{"formula": "BaFe12O19 (M-type hexaferrite, saturation, extrapolated to 0 K, 0 K)", "source": "measured", "saturation moment per atom [μB]": 0.625}
{"formula": "Fe0.6Rh0.4 (extrapolated to 0 K)", "source": "measured", "saturation moment per atom [μB]": 2.26}
{"formula": "Sr2FeMoO6 (film, double perovskite, PLD film on SrTiO3, low laser fluence)", "source": "measured", "saturation moment per atom [μB]": 0.34}
{"formula": "Ni (extrapolated to 0 K, 0 K)", "source": "measured", "saturation moment per atom [μB]": 0.616}
{"formula": "EuFe4Sb12 (filled skutterudite)", "source": "measured", "saturation moment per atom [μB]": 0.3}
{"formula": "NiMnSb (ground state)", "source": "measured", "saturation moment per atom [μB]": 1.4}
{"formula": "Sm6Mn23", "source": "measured", "saturation moment per atom [μB]": 0.103}
{"formula": "Co (ε, hcp)", "source": "measured", "saturation moment per atom [μB]": 1.716}